What is the band gap of SnBi2S4? It is approximately 0.54 eV. Bismuth tellurobromide is a semiconductor whose band gap is 0.62 eV.